Measured properties

compound	Debye temperature (lab-measured) [K]
Rh (elastic)	478
BaPt4Ge12	247
Ti3SiC2	700
CdGeAs2 (I-42d, chalcopyrite, 0 K value, calorimetric)	241